Measured properties

| compound | cohesive energy [kJ/mol], experimental |
|---|---|
| Rb (atomization enthalpy) | 81 |
| Rh (standard atomisation enthalpy) | 556 |
| W (atomisation enthalpy at 298 K, 298 K) | 849.8 |
| Zr (standard atomisation enthalpy) | 611 |
| C (diamond) | 715 |
| La (sublimation enthalpy to monatomic gas at 298 K, 298 K) | 429.7 |
| Te | 215 |
| V (standard enthalpy of atomisation at 298.15 K, 298 K) | 514.2 |
| H2O (P63/mmc, ice, enthalpy of atomisation from thermochemical data, 270 K) | 977.22 |
| Hf (enthalpy of atomization at room temperature, 298 K) | 621 |
| Ba (sublimation enthalpy at 298 K, 298 K) | 180 |
| Nb (atomization enthalpy at 25 C, 298 K) | 721.3 |
| Pr (enthalpy of atomisation at 298 K, 298 K) | 356.9 |
| Yb (Fm-3m, fcc, sublimation enthalpy at 298 K, 298 K) | 152.3 |
| Cd (heat of sublimation at 25 C, 298 K) | 112.2 |
| Ba (standard enthalpy of atomization, 298 K) | 180 |
| B (atomisation enthalpy at 298 K, 298 K) | 565 |
| Cr (standard enthalpy of atomization, not 0 K) | 397 |
| Ba (sublimation enthalpy, standard state) | 178 |
| Ir (atomisation enthalpy at 25 C, 298 K) | 669 |
| Bi (sublimation enthalpy at 298.15 K, 298 K) | 209 |
| Ge (atomization enthalpy at 25 C, 298 K) | 372 |
| Sn (grey, atomisation enthalpy) | 302 |
| Au (atomisation enthalpy at 298 K, 298 K) | 369 |
| K (atomisation enthalpy from standard state) | 89.62 |
| Pr (atomisation enthalpy at 298 K from standard-state element, 298 K) | 356.9 |
| Pd (atomization enthalpy at 298 K, not 0 K, 298 K) | 376.6 |
| B (atomisation enthalpy) | 573 |
| Gd (hcp, atomization enthalpy at 298.15 K, not 0 K, 298.15 K) | 397.5 |
| KNO3 (enthalpy of atomisation at 298 K, 298 K) | 1804.1 |
| Mn (α, standard enthalpy of atomization, 298 K) | 283 |
| Ba (enthalpy of atomisation at 298 K, from standard state, 298 K) | 177.8 |